Experimental results

KI (from measurements near half the Debye temperature) by measurement -> Debye temperature 173 K
Te (at T about half the Debye temperature, calorimetric) by measurement -> Debye temperature 130 K
Sn (white) by measurement -> Debye temperature 160 K
Y (calorimetric) by measurement -> Debye temperature 268 K
Se (trigonal, 0 K) by measurement -> Debye temperature 171 K
NaCl (calorimetric) by measurement -> Debye temperature 287 K
Ge (limit T to 0 K, elastic) by measurement -> Debye temperature 374 K
Sn (I41/amd, white, fit where Cv is about half the Dulong-Petit value, calorimetric) by measurement -> Debye temperature 170 K
Mo (from specific heat at very low temperatures, calorimetric) by measurement -> Debye temperature 470 K
Al (zero-temperature value, extrapolated from 4 K, elastic) by measurement -> Debye temperature 430.56 K
Si (cubic) by measurement -> Debye temperature 645 K
Cu (diffraction) by measurement -> Debye temperature 314 K
Mg (Debye fit near T = 0.3 theta, calorimetric) by measurement -> Debye temperature 330 K
PbSe (0 K) by measurement -> Debye temperature 156 K
C24K (from low-temperature T^3 term, calorimetric) by measurement -> Debye temperature 372.9 K
La0.1Co4Sb12 (filled skutterudite, nominal filling, 4.9% void occupancy found, diffraction) by measurement -> Debye temperature 268 K